compound & method & transverse speed of sound [m/s] \\
\hline
BaSnO3 (ceramic, 95% dense) & experiment & 3814 \\
Mg1.8Fe0.2SiO4 (Fd-3m, ringwoodite, hydrous sample, water content not in formula, along [100]) & experiment & 5536 \\
Ti (hexagonal, polarised perpendicular to c, along c) & experiment & 3220 \\
Zn3As2 (polycrystal) & experiment & 1980 \\
Zn4Si2O7(OH)2(H2O) (hemimorphite, single observed shear mode, near b-c plane; along = direction cosines, along [0.024,-0.259,0.966], 298 K) & experiment & 2465 \\
LiNbO3 (slow shear mode, along a) & experiment & 4034.1 \\
Cu (298 K) & experiment & 2300 \\
BaTiO3 (ceramic, poled ceramic, along poling axis, constant D (piezoelectrically stiffened), 298 K) & experiment & 3160 \\
LiNbO3 (slow shear mode, along a) & experiment & 4030 \\
Ca & experiment & 2210 \\
SiO2 (α-quartz, isotropic average, natural mineral) & experiment & 4110 \\
Zn4Si2O7(OH)2(H2O) (hemimorphite, single observed shear mode, near a-b plane; along = direction cosines, along [-0.303,0.953,-0.025], 298 K) & experiment & 2600 \\
Al (293 K) & experiment & 3111 \\
TiSe2 (P-3m1, trigonal, T2 branch, hexagonal reciprocal-space direction, along [110]) & experiment & 2820 \\
SiO2 (quartz, AC cut, along AC-cut normal) & experiment & 3300 \\
TeO2 (paratellurite, slow shear mode, minimum over propagation directions) & experiment & 616 \\
W (polycrystal, bcc) & experiment & 2879 \\
Ni (unmagnetized, soft, 293 K) & experiment & 2929 \\
Al (both transverse modes, along [111]) & experiment & 3020 \\
Bi0.96Pb0.04CuSe0.95Te0.05O (polycrystal, sample density 8.35 g/cm3, 300 K) & experiment & 1963 \\
Ti (P63/mmc, polycrystal, hcp) & experiment & 3092 \\
K0.47Na0.53NbO3 ([001]C-poled, polarised parallel to poling (c44D), along [100]) & experiment & 4205 \\
Au (along [100]) & experiment & 1526 \\
LiNbO3 (R3c, polarised along Y, along X) & experiment & 4059.3 \\
Bi (R-3m, α-As type) & experiment & 1140 \\
Zn (P63/mmc, polycrystal, hcp) & experiment & 2353 \\
Pb (isotropic, derived from tabulated elastic moduli) & experiment & 700 \\
LiNbO3 (R3c, X-cut, shear mode, along a) & experiment & 4800 \\
ZrMo2 (Fd-3m, polycrystal, C15 Laves, sample with 5% Mo, 0.7% porosity) & experiment & 2762 \\
Zn4Si2O7(OH)2(H2O) (hemimorphite, single observed shear mode, near a-c plane; along = direction cosines, along [-0.986,0.028,-0.167], 298 K) & experiment & 3246 \\
Si (Fd-3m, diamond, 298 K) & experiment & 5845 \\
Pt (from measured elastic properties) & experiment & 1670 \\